Reported measurements

As measured, Ta2O5 (film, XPS energy loss) is found to have a band gap of 4.7 eV.
As measured, Si (Fd-3m, diamond, indirect) is found to have a band gap of 1.2 eV.
As measured, Si (Fd-3m, diamond, indirect, thermal activation energy) is found to have a band gap of 1.1 eV.
As measured, GaP (F-43m, zincblende, indirect, optical, 0 K) is found to have a band gap of 2.4 eV.
As measured, TlI is found to have a band gap of 2.8 eV.
As measured, BP (298 K) is found to have a band gap of 2.0 eV.
As measured, LaCuOTe (P4/nmm, bulk sample, 298 K) is found to have a band gap of 2.3 eV.
As measured, Rb2CdGe3S8 (orthorhombic) is found to have a band gap of 3.2 eV.
As measured, GaAs (direct, 0 K value of fit to measured temperature dependence, 0 K) is found to have a band gap of 1.5 eV.
As measured, WS2 (indirect, bulk) is found to have a band gap of 1.4 eV.
As measured, ZnS is found to have a band gap of 3.4 eV.
As measured, Si (amorphous, film, hydrogenated amorphous silicon) is found to have a band gap of 1.7 eV.
Cs2TiBr6 (powder) was studied experimentally, and its band gap equals 2.0 eV.
As measured, GaSb (298 K) is found to have a band gap of 0.7 eV.
As measured, FeP2 (Pnnm, marcasite/loellingite type, thermal gap, from slope Eg/2kT, resistivity vs temperature, 400 to 550 K) is found to have a band gap of 0.4 eV.
As measured, Cu2O (direct, parity-forbidden; yellow exciton series limit, optical absorption, 4.2 K) is found to have a band gap of 2.2 eV.